Experimental results

Ca3Zn (Re3B type) was studied experimentally, and its unit cell equals a = 4.15 Å, b = 13.26 Å, c = 10.19 Å.
As measured, MgTiO3 (R-3, powder, geikielite, average of database entries, 298 K) is found to have a unit cell of a = 5.06 Å, c = 13.9 Å.
La2CuO4 (orthorhombic, Cmce setting, long axis b) was studied experimentally, and its unit cell equals a = 5.36 Å, b = 13.17 Å, c = 5.4 Å.
Ag2Te (hessite, monoclinic) was studied experimentally, and its unit cell equals a = 8.13 Å, b = 4.48 Å, c = 8.09 Å.
As measured, Ag3Pb2Sb3S8 (diaphorite) is found to have a unit cell of a = 17.87 Å, b = 5.9 Å, c = 15.85 Å.
CsCrF4 (P-62m, powder, 298 K) was studied experimentally, and its unit cell equals a = 9.62 Å, c = 3.85 Å.
KFe3(SO4)2(OH)6 (jarosite, synthetic) was studied experimentally, and its unit cell equals a = 7.29 Å.
As measured, HBO2 (monoclinic β, P21/a setting) is found to have a unit cell of a = 7.13 Å.
KAlSi2O6 (high leucite, cubic) was studied experimentally, and its unit cell equals a = 13.43 Å.
PbGaBO4 (sillimanite group) was studied experimentally, and its unit cell equals a = 8.25 Å, b = 6.99 Å, c = 5.89 Å.
As measured, Nb5Si3 (I4/mcm, α, Cr5B3 type) is found to have a unit cell of a = 6.56 Å.
As measured, Co2CrAl (Heusler) is found to have a unit cell of a = 5.73 Å.
Nb5Si3 (β, tetragonal) was studied experimentally, and its unit cell equals a = 10 Å, c = 5.07 Å.
Ga0.5Ge0.5Nb3 (Pm-3n, A15) was studied experimentally, and its unit cell equals a = 5.17 Å.
As measured, ThAs (Fm-3m, NaCl type) is found to have a unit cell of a = 5.97 Å.
As measured, Ge7Sb2Te10 (cubic, quenched metastable high-temperature phase) is found to have a unit cell of a = 5.99 Å.
As measured, Zr(HPO4)2(H2O) (α, P21/c setting) is found to have a unit cell of a = 9.1 Å, b = 5.31 Å, c = 16.28 Å.
As measured, Al2SiO5 (sillimanite) is found to have a unit cell of a = 7.48 Å, b = 7.67 Å, c = 5.77 Å.
TlBr (99.999% purity) was studied experimentally, and its unit cell equals a = 3.99 Å.
Mg3Si4O10(OH)2 (talc) was studied experimentally, and its unit cell equals a = 5.26 Å, b = 9.1 Å, c = 18.81 Å.
As measured, Ti3Hg (Pm-3n, Cr3Si type) is found to have a unit cell of a = 5.19 Å.
As measured, CdS (cubic) is found to have a unit cell of a = 5.84 Å.
As measured, Sb7S8Br2(AlCl4)3 (orthorhombic, 100 K) is found to have a unit cell of a = 11.99 Å, b = 16.9 Å, c = 17.38 Å.
As measured, GaAl11O17 (P63/mmc, β-alumina, ion-exchanged from Na β-alumina with about 25% excess soda) is found to have a unit cell of a = 5.6 Å, c = 22.72 Å.
Zn0.6Cu0.4Cr0.5Gd0.06Fe1.44O4 (Fd-3m, powder, cubic spinel) was studied experimentally, and its unit cell equals a = 8.4 Å.
As measured, Sn (diamond) is found to have a unit cell of a = 6.49 Å.
Ca(Co0.5W0.5)O3 (perovskite, orthorhombic) was studied experimentally, and its unit cell equals a = 5.6 Å, b = 5.43 Å, c = 7.73 Å.
As measured, Li3ZrSe3 is found to have a unit cell of b = 3.76 Å, c = 9.68 Å.
Al9HSi4Fe2O24 (staurolite) was studied experimentally, and its unit cell equals a = 7.82 Å, b = 16.52 Å, c = 5.63 Å.
PuOF4 was studied experimentally, and its unit cell equals a = 12.9 Å, c = 5.56 Å.
As measured, H2O (R-3, ice II, hexagonal axes, quenched) is found to have a unit cell of c = 6.25 Å.
As measured, MnSeO4 (α, NiSO4 type) is found to have a unit cell of a = 5.54 Å.